Reported measurements

K2SO4 (Pnma, arcanite, calculated from X-ray cell) by measurement -> density 2.7 g/cm³
HfS2 (hexagonal, theoretical density) by measurement -> density 6 g/cm³
Na3UF7 (tetragonal) by measurement -> density 4.5 g/cm³
Ca2GeO4 (α) by measurement -> density 3.6 g/cm³